Experimental results

## Al (for Al)
Experimental results
diffusion prefactor D0: 0.1 cm²/s

## Fe (Im-3m, α, paramagnetic range, for Fe, 1136 to 1172 K)
Experimental results
diffusion prefactor D0: 2 cm²/s

## Fe0.504Co0.496 (bcc, for Co, 1023 to 1123 K)
Experimental results
diffusion prefactor D0: 0.066 cm²/s

## Fe (Im-3m, ferrite (bcc), for Al)
Experimental results
diffusion prefactor D0: 0.1 cm²/s

## CdTe (independent of Cd vapour pressure, for Fe, 900 to 1173 K)
Experimental results
diffusion prefactor D0: 1.16e-05 cm²/s

## Si (interstitial oxygen, for O)
Experimental results
diffusion prefactor D0: 0.07 cm²/s

## Ni0.322Pd0.678 (chemical interdiffusion, for Ni, 900 to 1200 K)
Experimental results
diffusion prefactor D0: 0.55 cm²/s

## GaAs (for S)
Experimental results
diffusion prefactor D0: 2e-05 cm²/s

## Au (polycrystal, for Au)
Experimental results
diffusion prefactor D0: 0.26 cm²/s

## UO2 (fluorite, single gas atoms at low damage and gas concentration, recommended relation, for Xe)
Experimental results
diffusion prefactor D0: 0.5 cm²/s

## Au (for Au, 973 to 1173 K)
Experimental results
diffusion prefactor D0: 0.12 cm²/s

## Fe (polycrystal, α, for Cu)
Experimental results
diffusion prefactor D0: 0.57 cm²/s